[measured] Tl (approximate, 273 K): resistivity = 15 μΩ cm
[measured] CoGe (approximate value, undoped, 300 K): resistivity = 220 μΩ cm
[measured] Mg (hcp): resistivity = 4.2 μΩ cm
[measured] Fe (273 K): resistivity = 8.3 μΩ cm
[measured] Pt0.798Ir0.202 (293 K): resistivity = 30 μΩ cm
[measured] Zn (approximate, 293 K): resistivity = 6 μΩ cm
[measured] Ba (Im-3m, bcc, 293 K): resistivity = 36 μΩ cm
[measured] Pd (371.65 K): resistivity = 14 μΩ cm